Experimental results

[experimental] Cu2FeSnS4 (at 540 nm, stannite, maximum): reflectance = 29 %